Measured properties

Cu2(SO4)O (at 589 nm, dolerophanite, least principal value) | experimental | refractive index 1.715
K0.95Li0.05Ta0.22Nb0.78O3 (at 633 nm, tetragonal, along c, 298 K) | experimental | refractive index 2.2563
Rh(NH3)3(NO2)3 (first of two listed entries, greatest principal value) | experimental | refractive index 1.78
SnO2 (at 589 nm, cassiterite, mean over polarisations) | experimental | refractive index 2.04
TiO2 (P42/mnm, rutile, pigment or filler) | experimental | refractive index 2.76
BaMnF4 (at 589.3 nm, along b) | experimental | refractive index 1.48
Mg2SiO4 (at 589 nm, olivine, middle principal value) | experimental | refractive index 1.651
LiClO4(H2O)3 (at 532 nm, hexagonal, in the basal plane) | experimental | refractive index 1.49
Ag (at 750 nm, bulk metal) | experimental | refractive index 0.08
Ag3SbS3 (at 1060 nm, along c, 293 K) | experimental | refractive index 2.67
YMnO3 (hexagonal, far infrared, 15 to 50 cm-1) | experimental | refractive index 4
Ta2O5 (film) | experimental | refractive index 2.1491
ZnSe (F-43m, at 3000 nm, zincblende) | experimental | refractive index 2.44
Se (at 10600 nm, γ, hexagonal, in the basal plane, 296 K) | experimental | refractive index 2.64
CaCu(AsO4)(OH) (P212121, at 589 nm, conichalcite, least principal value) | experimental | refractive index 1.8
Ca3Al2Si3O12 (Ia-3d, at 589 nm, grossular garnet) | experimental | refractive index 1.744
CaMgSi2O6 (at 589 nm, diopside, middle principal value) | experimental | refractive index 1.679
Na2SO4 (298 K) | experimental | refractive index 1.464
Si (high-frequency optical limit) | experimental | refractive index 3.44
ZrSiO4 (I41/amd, at 589 nm, zircon, birefringent crystal, 293 K) | experimental | refractive index 1.923
BeO (at 589 nm, bromellite, least principal value) | experimental | refractive index 1.72
Zn2(AsO4)(OH)(H2O) (at 589 nm, legrandite, middle principal value) | experimental | refractive index 1.69
CaAl2Si4O12(H2O)4 (at 589 nm, laumontite, middle principal value) | experimental | refractive index 1.52
ZnS (ceramic, at 1060 nm, optical ceramic grade PO-2, 293 K) | experimental | refractive index 2.2881